Laboratory data

Measurements on Au (at 650 nm, 298 K) yield a refractive index of 0.19. Measurements on Cu (at 191.6 nm) yield a refractive index of 0.95. Measurements on BaFe2TiSi2O9 (at 589 nm, bafertisite, greatest principal value) yield a refractive index of 1.86. Measurements on YAlO3 (orthorhombic perovskite, Nd-doped, along c) yield a refractive index of 1.94.